Laboratory data

[experimental] Pt0.826Rh0.174 (10 wt% Rh, 298 K): Young's modulus = 213 GPa
[experimental] Si3N4 (amorphous, film, plasma-CVD film, Poisson's ratio 0.25 assumed): Young's modulus = 210 GPa
[experimental] SiO2 (amorphous, fused silica): Young's modulus = 67 GPa
[experimental] ThO2 (ceramic, typical, dense ceramic): Young's modulus = 240 GPa
[experimental] SiC (ceramic, hot-pressed, typical grade): Young's modulus = 430 GPa
[experimental] Si ((100) face, indentation modulus of substrate reached through thin Ni film): Young's modulus = 177 GPa
[experimental] Pd (polycrystal, drawn): Young's modulus = 115 GPa
[experimental] Ge22As20Se58 (amorphous, glass): Young's modulus = 18 GPa
[experimental] Al (isotropic, typical value, 298 K): Young's modulus = 69 GPa
[experimental] MgO (whisker, along whisker axis, 298 K): Young's modulus = 310 GPa
[experimental] Si (whisker, nominal value): Young's modulus = 179 GPa
[experimental] Lu (P63/mmc, hcp, 298 K): Young's modulus = 69 GPa
[experimental] Al2O3 (ceramic, 1673 K): Young's modulus = 225 GPa
[experimental] Mo (bcc, from measured elastic constants, along [001]): Young's modulus = 394 GPa
[experimental] Al (polycrystal, 99.5% purity): Young's modulus = 72 GPa
[experimental] Mg (polycrystal, 98.5% purity, sintered and hot extruded): Young's modulus = 45 GPa
[experimental] Ir (dynamic loading, 293 K): Young's modulus = 527 GPa
[experimental] Zr (573 K): Young's modulus = 77 GPa
[experimental] Cu (commercial purity, 293 K): Young's modulus = 110 GPa
[experimental] W0.752Re0.248 (polycrystal, bcc, as wrought, 293 K): Young's modulus = 430 GPa
[experimental] B4C (ceramic, hot pressed): Young's modulus = 436 GPa
[experimental] Ta (293 K): Young's modulus = 188 GPa
[experimental] Ni (film, electroplated): Young's modulus = 231 GPa
[experimental] Cd: Young's modulus = 50 GPa